Some typical values of the gap are 0 eV for GeNb₂ and 0 eV for Nb₃Bi.